CaF2 (Fm-3m, fluorite, at radio frequencies) was studied experimentally, and its static permittivity equals 6.26. As measured, Li3Mg2NbO6 (ceramic, rock-salt structure, microwave frequency) is found to have a static permittivity of 16.8. As measured, RbHSO4 (at 100 kHz, along a, 298 K) is found to have a static permittivity of 7. LiTaO3 (stoichiometric, at 1-50 kHz, along c) was studied experimentally, and its static permittivity equals 48. PbMoO4 (at 1.6 kHz, along a, 297.5 K) was studied experimentally, and its static permittivity equals 34. As measured, BaTiO3 (constant stress, along c) is found to have a static permittivity of 168. AgCl (91 K) was studied experimentally, and its static permittivity equals 10.4. SrTiO3 (film, highest value, optimised Sr/Ti ratio, ALD film annealed at 500 C in air, ITO and Al electrodes) was studied experimentally, and its static permittivity equals 180.